AlPO4 (at 400 nm, along c, 298 K) | experimental | refractive index 1.5
CdGeAs2 (at 10600 nm, along c) | experimental | refractive index 3.6
RbCl (Fm-3m, at 486 nm, rock-salt) | experimental | refractive index 1.5
Cu2(OH)3Cl (atacamite, green light, greatest principal value) | experimental | refractive index 1.9
NH4VO3 (at 589 nm, least principal value) | experimental | refractive index 1.8
BeSeO4(H2O)4 (at 589 nm, orthorhombic, middle principal value) | experimental | refractive index 1.5
CuAl6(PO4)4(OH)8(H2O)4 (at 589 nm, turquoise, middle principal value) | experimental | refractive index 1.6
SiO2 (amorphous, at 404.7 nm, 291 K) | experimental | refractive index 1.5
CaB2Si2O8 (at 589 nm, danburite, single value listed) | experimental | refractive index 1.6
Ca2Al2.91Fe0.09Si3O12(OH) (at 589 nm, clinozoisite, greatest principal value) | experimental | refractive index 1.7
K2NaFe(CN)6 (at 589 nm, middle principal value) | experimental | refractive index 1.6
CaF2 (Fm-3m, at 589 nm, fluorite, colourless synthetic crystal, possibly In-doped) | experimental | refractive index 1.4
TiO2 (at 589 nm, in the basal plane) | experimental | refractive index 2.6
GaSb (zinc blende) | experimental | refractive index 3.7
Al0.4Ga0.6As (low-doped, near laser emission) | experimental | refractive index 3.3
Al2O3 (R-3c, at 1014 nm, sapphire, in the basal plane, 293 K) | experimental | refractive index 1.8